Reported measurements

| compound | bulk modulus [GPa], lab-measured |
|---|---|
| NH4ClO4 (solid, isothermal, methanol:ethanol medium, pressure derivative 4, 298 K) | 20.3 |
| Fe2O3 (hematite, adiabatic, 298 K) | 206.6 |
| K (Im-3m, bcc, 298 K) | 3 |
| HgBa2CaCu2O6 (Hg-1212, optimally doped) | 84 |